composition	defect level above the valence band (measured) [eV]
Ge (Fd-3m, diamond, acceptor, for B)	0.01
GaAs (for Cu)	0.21
Si (double acceptor, second ionization, for Zn)	0.55
Si (deep donor, (0/+), tetrahedral interstitial, for Fe)	0.38
Si (first acceptor state, for Zn)	0.31
GaAs (acceptor, extrapolated to 0 K, for Fe)	0.52
Si (for V)	0.4
Si (acceptor, atomic configuration uncertain, for Ni)	0.18
InSb (F-43m, acceptor, for Mg)	0.0099
Ge (acceptor, first level, Au0/Au-, substitutional, for Au, 77 K)	0.15
SiC (4H, acceptor, B on Si site, for B)	0.35
Si (substitutional, one of two levels, charge states 0, -, 2-, for Zn)	0.62